| formula | melting point [°C], experimental |
|---|---|
| CoCl2 (approximate) | 730 |
| BeO | 2580 |
| YVO4 (Nd-doped laser crystal) | 1810 |
| Cs3Y(SO4)3 (incongruent) | 980 |
| KAlSi3O8 (potassium feldspar, incongruent, to leucite and liquid) | 1150 |
| BaZr2F10 (β, approximate) | 570 |
| W (α, bcc) | 3390 |
| S (gamma) | 107 |
| CS2 | -112 |
| Cu2O | 1230 |
| WAl4 (incongruent) | 1330 |
| Th | 1720 |
| SbBr3 | 96 |
| Rh | 1960 |
| RbSCN | 195 |
| POF3 (at 785 mm Hg) | -39 |
| Y2O3 | 2400 |
| Cr(NO3)3(H2O)9 | 66 |
| Cr2O3 (eskolaite) | 2240 |
| AlN (P63mc, wurtzite, under 100-500 atm of nitrogen) | 2750 |
| B5H9 | -49 |
| Zn(NO3)2(H2O)4 | 46 |
| Tl2GeTe2 (incongruent) | 417 |
| PbO (massicot (orthorhombic)) | 897 |
| Li2Si2O5 | 1030 |
| NaClO(H2O)7 | 19 |
| TiP | 1860 |
| ZrSi2 | 1650 |
| WC (incongruent (peritectic, with graphite)) | 2780 |
| K2CaSiO4 | 1630 |
| CaFe1.08Al0.92SiO6 (clinopyroxene, incongruent) | 1290 |
| TlMnBr3 (incongruent) | 439 |